Values from experiment

| composition | unit cell, lab-measured |
|---|---|
| CsMnMoO3F3 (Fd-3m, powder, modified pyrochlore, RbNiCrF6 type) | a = 10.55 Å |
| Li2SnF6 (P-31m, α, Li2ZrF6 type, prepared at high pressure) | c = 4.55 Å |